Values from experiment

formula	piezoelectric coefficient d24 (measured) [pC/N]
Bi2ZnB2O7 (orthorhombic, 298 K)	-5.5